Measurements on ZnO (hexagonal, effective value from Zn-site recoil-free fraction, in the basal plane) yield a Debye temperature of 319 K.

Measurements on Mo (low-temperature limit, calorimetric) yield a Debye temperature of 450 K.

Measurements on Cr yield a Debye temperature of 590 K.

By experiment, one obtains for Te (P3121, trigonal, low-temperature limit, calorimetric) a Debye temperature of 152 K.

By experiment, one obtains for Ir (bulk value) a Debye temperature of 285 K.

Measurements on H2O (hexagonal ice, from Hill average of single-crystal elastic constants, elastic, 250 K) yield a Debye temperature of 285.9 K.

By experiment, one obtains for Cu (Debye fit near T/theta = 0.3, calorimetric) a Debye temperature of 310 K.

By experiment, one obtains for Cd (hexagonal, calculated from elastic constants, elastic) a Debye temperature of 189 K.

Measurements on ZnAs2 (P21/c, monoclinic) yield a Debye temperature of 234 K.

By experiment, one obtains for Sn (white, calorimetric, 1 to 4 K) a Debye temperature of 189 K.

By experiment, one obtains for Ga a Debye temperature of 324.7 K.

Measurements on C24Cs (from low-temperature T^3 term, calorimetric) yield a Debye temperature of 284 K.